Reported measurements

[experimental] CaCO3 (R-3c, calcite, at about 100 Hz, along c): static permittivity = 8.25
[experimental] KTaO3 (Pm-3m, cubic perovskite, approximate saturation value at helium temperatures, 4 K): static permittivity = 4000